Laboratory data

Researchers measured NiO and found that its electronic permittivity is 5.43. Researchers measured AgBr and found that its electronic permittivity is 4.6. Researchers measured Si (optical frequency) and found that its electronic permittivity is 11.9. When SrO (from n squared) is measured, the electronic permittivity is 3.3. Researchers measured PbTe (1.2 K) and found that its electronic permittivity is 32. When CuCl (F-43m, zincblende) is measured, the electronic permittivity is 3.7. Researchers measured TlI (square of refractive index, labelled sodium D line) and found that its electronic permittivity is 7.7. Researchers measured AgInTe2 (E perpendicular to [111], 300 K) and found that its electronic permittivity is 6.48. When TiO2 (P42/mnm, rutile, along c) is measured, the electronic permittivity is 7.2. Researchers measured BaTiO3 (square of refractive index) and found that its electronic permittivity is 5.76. When CdSe (P63mc, wurtzite, in the basal plane, 300 K) is measured, the electronic permittivity is 6.3. Researchers measured LiF (square of refractive index) and found that its electronic permittivity is 1.92. Researchers measured PrB6 (polycrystal, bound-electron part, from ε' versus squared wavelength) and found that its electronic permittivity is 14.9. When CsCl (290 K) is measured, the electronic permittivity is 2.63. Researchers measured AgI and found that its electronic permittivity is 4.9. When Ga2O3 (C2/m, β) is measured, the electronic permittivity is 3.53.